ZnGeP2 has a 2.2 eV band gap.

EuPt4Ge12 is a metallic conductor, and has no band gap.